| formula | formation enthalpy [kcal/mol], measured |
|---|---|
| CsCNO (cyanate, 298 K) | -96 |
| FeS (298 K) | -24 |